Laboratory data

BN (polycrystal, hexagonal, pyrolytic BN, textured, along c) | lab-measured | linear thermal expansion coefficient 20 10⁻⁶/K